composition	activation energy of diffusion (lab-measured) [kJ/mol]
Zr (β, low-energy term of two-exponential fit, for Hf, 1190 to 1943 K)	108